Table 1. Bandgap of some solids
Material	E_g (eV)
Nb3Au	0
K4Nb6O17	3.3